Experimental results

When AsI2 is measured, the melting point is 130 °C.
When Na2WO4 (orthorhombic) is measured, the melting point is 692 °C.
Researchers measured LiAlCl4 and found that its melting point is 132 °C.
Researchers measured S and found that its melting point is 119 °C.
Researchers measured Rb2CO3 and found that its melting point is 873 °C.
Researchers measured Ca(NO3)2(H2O)4 (incongruent) and found that its melting point is 42.7 °C.
Researchers measured NbCl5 (monoclinic) and found that its melting point is 204.7 °C.
Researchers measured Al2O3 (R-3c, α (sapphire)) and found that its melting point is 2030 °C.
When Fe7W6 (mu, incongruent, peritectic) is measured, the melting point is 1637 °C.
When Ca(NO3)2(H2O)4 (I) is measured, the melting point is 39.7 °C.
Researchers measured V6Si5 (incongruent (peritectic)) and found that its melting point is 1670 °C.
When SeOBr2 is measured, the melting point is 42 °C.
Researchers measured Pu (ε) and found that its melting point is 639.5 °C.
When IF7 is measured, the melting point is 4.5 °C.
Researchers measured Sc and found that its melting point is 1538 °C.
Researchers measured La2S3 (cubic) and found that its melting point is 2127 °C.
Researchers measured Ag (Fm-3m, fcc, in vacuum or in graphite crucible) and found that its melting point is 960.5 °C.
Researchers measured Cr2O3 (R-3c, eskolaite) and found that its melting point is 2265 °C.
When Er is measured, the melting point is 1527 °C.
Researchers measured Na2SO4(H2O)10 (incongruent, peritectic to anhydrous Na2SO4 and saturated solution) and found that its melting point is 32.383 °C.
Researchers measured YB12 (incongruent) and found that its melting point is 2200 °C.
Researchers measured S (monoclinic (prismatic), approximate) and found that its melting point is 120 °C.
Researchers measured TlAsS2 and found that its melting point is 300 °C.
When TiNi (shape-memory alloy) is measured, the melting point is 1300 °C.